Reported measurements

According to lab measurements, Nb0.37Re0.63 (I-43m, alpha-Mn type (A12), quenched from 1200 C) has a unit cell of a = 9.67 Å. In the laboratory, H2O (Fd-3m, cubic ice) shows a unit cell of a = 6.36 Å. In the laboratory, MoTe2 (2H) shows a unit cell of a = 3.53 Å, c = 13.96 Å. In the laboratory, CdGa2S4 (I-4, defect chalcopyrite, 298 K) shows a unit cell of a = 5.56 Å. According to lab measurements, Li2AuTl (fcc, 16 atoms per cell, sample contained a second phase) has a unit cell of a = 6.549 Å. According to lab measurements, LuNi4Au (F-43m, powder, MgSnCu4 type) has a unit cell of a = 6.948 Å. According to lab measurements, Ce2Te3 (I-43d, Th3P4-defect structure) has a unit cell of a = 9.539 Å. According to lab measurements, Cu2GeS3 (F-43m, disordered ZnS type) has a unit cell of a = 5.3 Å. In the laboratory, CsFe(SO4)2(H2O)12 (Pa-3, β-alum, 15 K) shows a unit cell of a = 12.354 Å. In the laboratory, CaAu2Ge2 (I4/mmm, ThCr2Si2 type) shows a unit cell of a = 4.43 Å, c = 10.23 Å. According to lab measurements, NiO (Fm-3m, rocksalt, bulk) has a unit cell of a = 4.178 Å. According to lab measurements, Sb2FeO4 (P42/mbc, Pb3O4 type) has a unit cell of a = 8.592 Å, c = 5.905 Å.